By experiment, one obtains for BaF2 a Abbe number of 83. By experiment, one obtains for ZnSe (infrared Abbe number (n4-1)/(n4-n10), from indices at 4 and 10 um, not visible) a Abbe number of 54. Measurements on Ge (for 3-5 um infrared band, not visible) yield a Abbe number of 100. Measurements on CaCO3 (R-3c, calcite, in the basal plane) yield a Abbe number of 49. By experiment, one obtains for BaF2 a Abbe number of 82. Measurements on SiO2 (amorphous, silica glass) yield a Abbe number of 68. By experiment, one obtains for CaCO3 (calcite, along c, 293 K) a Abbe number of 79. Measurements on SiO2 (quartz, in the basal plane, 293 K) yield a Abbe number of 70.